Laboratory data

Measurements on HgBr2 (Cmc21, 298 K) yield a heat capacity of 75.3 J/(mol K).
By experiment, one obtains for MoO2 (298 K) a heat capacity of 56.02 J/(mol K).
By experiment, one obtains for LiF (300 K) a heat capacity of 41.8 J/(mol K).
Measurements on KH2PO4 yield a heat capacity of 120 J/(mol K).
Measurements on FeS2 (pyrite, 298 K) yield a heat capacity of 62.17 J/(mol K).
Measurements on NbC0.97 (disordered carbon vacancies, 298.18 K) yield a heat capacity of 36.36 J/(mol K).
By experiment, one obtains for LiI(H2O)3 (P63/mmc, H4_18 type, 298 K) a heat capacity of 180.7 J/(mol K).
Measurements on Zr (mean over range, 273 to 373 K) yield a heat capacity of 26.34 J/(mol K).
Measurements on Ni (mean over 0-100 °C, 273 to 373 K) yield a heat capacity of 27 J/(mol K).
By experiment, one obtains for KAlSi3O8 (sanidine, 298 K) a heat capacity of 204.51 J/(mol K).
Measurements on Au (298 K) yield a heat capacity of 25.38 J/(mol K).
Measurements on Zn (commercially pure, 298 K) yield a heat capacity of 25.8 J/(mol K).
Measurements on SiC (α, 276 K) yield a heat capacity of 24.7 J/(mol K).
By experiment, one obtains for U (298 K) a heat capacity of 27.68 J/(mol K).
By experiment, one obtains for Si0.7Ge0.3 (p-type, 295.4 K) a heat capacity of 21.63 J/(mol K).
By experiment, one obtains for Ca3Al2Si3O12 (grossular, from fit to calorimetric data, 298 K) a heat capacity of 333.2 J/(mol K).